Reported measurements

formula	heat capacity (measured) [cal/(mol K)]
Ni (under 0.03% impurities, 300 K)	6.3
BeAl6O10 (298 K)	63
BiOCl (298.15 K)	18
Hg(CN)2 (285 to 319 K)	25
FeTe2 (ε, 298 K)	18
TiN (298.15 K)	8.9
PbO2 (β, tetragonal)	15
In2O3 (mean over the temperature range, 273 to 373 K)	22
CrCl3 (298 K)	22
CdSiO3 (298 K)	21
HfN (293 K)	10
Th (280 K)	6.5
Yb2(SO4)3(H2O)8 (C2/c, 300 K)	140
NiSO4(H2O)6 (blue, 298 K)	82